According to lab measurements, GaP (cubic, magnitude only) has a piezoelectric coefficient e14 of 0.1 C/m².

In the laboratory, TeO2 (tetragonal 422) shows a piezoelectric coefficient e14 of 0.22 C/m².

According to lab measurements, AlPO4 (berlinite) has a piezoelectric coefficient e14 of 0.12 C/m².

According to lab measurements, Ca3TaGa3Si2O14 (langasite type, 290 K) has a piezoelectric coefficient e14 of 0.196 C/m².